Experiment gives K2(UO2)2(VO4)2(H2O)3 (at 589 nm, carnotite, anisotropic crystal) a refractive index of 1.93.
Experiment gives C (diamond, approximate, mid-infrared, 10 to 30 THz) a refractive index of 2.4.
Experiment gives Na2Cr2O7(H2O)2 (at 589 nm, monoclinic, greatest principal value) a refractive index of 1.751.
Experiments find that Ge (film, sputtered film, middle of transparent range) has a refractive index of 4.08.
Experiment gives B (R-3m, at 589 nm, beta-rhombohedral, same value given over 450-650 nm, 298 K) a refractive index of 3.
Experiments find that (NH4)Fe(SO4)2(H2O)12 (Pa-3, at 589 nm, lonecreekite) has a refractive index of 1.4854.
Experiment gives K2SO4 (at 486 nm, orthorhombic, least principal value) a refractive index of 1.4976.
Experiment gives NaAl(SO4)2(H2O)6 (P21/c, at 589 nm, tamarugite, least principal value) a refractive index of 1.484.
Experiments find that NaKMn(Si2O5)2 (at 589 nm, greatest principal value) has a refractive index of 1.557.
Experiments find that Mg2B8O14(H2O)5 (at 589 nm, halurgite, middle principal value) has a refractive index of 1.545.
Experiments find that PbSO4 (at 589 nm, orthorhombic, greatest principal value) has a refractive index of 1.8945.
Experiments find that CaZn2(PO4)2(H2O)2 (at 589 nm, middle principal value) has a refractive index of 1.588.
Experiments find that Al(OH)3 (at 589 nm, gibbsite, least principal value) has a refractive index of 1.565.
Experiment gives KCl (at 615 nm, sylvite) a refractive index of 1.4886.
Experiments find that H0.5Al0.5(UO2)2(AsO4)2(H2O)20 (at 589 nm, arsenuranospathite I, middle principal value) has a refractive index of 1.538.
Experiment gives VO(OH)2 (at 589 nm, greatest principal value) a refractive index of 2.01.
Experiments find that CaTiSiO5 (C2/c, at 589 nm, titanite, greatest principal value) has a refractive index of 2.0069.
Experiments find that KAl3Si3O10(OH)2 (at 589 nm, muscovite, greatest principal value) has a refractive index of 1.604.
Experiment gives Na2S2O3(H2O)5 (P21/c, at 589 nm, greatest principal value) a refractive index of 1.536.
Experiment gives Na3CaPSiO7 (at 589 nm, clinophosinaite, single value for biaxial crystal) a refractive index of 1.561.
Experiment gives Be3Al2Si6O18 (P6/mcc, at 589 nm, beryl (emerald), Cr-doped, hydrothermal synthetic (Guilin), contains channel water and Cl, along c) a refractive index of 1.571.
Experiments find that Al2SiO4F2 (at 589 nm, topaz, greatest principal value) has a refractive index of 1.63.
Experiments find that Ni (at 640 nm, bulk sample) has a refractive index of 2.189.
Experiments find that Ca3Ga2Ge4O14 (at 589 nm, greatest principal value) has a refractive index of 1.8239.